Laboratory data

compound, source, elastic constant C23 [GPa]
"BiB3O6 (α, 298 K)", measured, -9
NaNH4SeO4(H2O)2 (293 K), measured, 10.1
CaMgSi2O6 (diopside), measured, 57
MgSiO3 (perovskite), measured, 146
Fe2SiO4 (550 K), measured, 96.5
"CoSO4(H2O)7 (monoclinic, 298 K)", measured, 15.8
"BaSO4 (barite, 308 K)", measured, 27.72
U (α-U), measured, 108
"Mg1.8Fe0.2SiO4 (olivine, 1100 K)", measured, 69.4
Al2SiO4F2 (topaz), measured, 88.3
"Mg2SiO4 (forsterite, adiabatic, 298 K)", measured, 73
"NaAlSi3O8 (low albite, x2 parallel to b, x1 perpendicular to b and c)", measured, 5.5
"KNbO3 (constant electric field, 298 K)", measured, 130
"NH3SO3 (orthorhombic, 293 K)", measured, 16.25
"NaMgF3 (perovskite, 298 K)", measured, 43
"MgSO4(H2O)7 (orthorhombic, 298 K)", measured, 18.2
Li2GeO3 (293 K), measured, 49
"Mg2SiO4 (forsterite, 298 K)", measured, 73.8
"BaSO4 (barite, 298 K)", measured, 29.8
CaSO4(H2O)2 (gypsum), measured, 32
"SmAlO3 (orthorhombic perovskite, orthorhombic axes, Pbnm setting)", measured, 103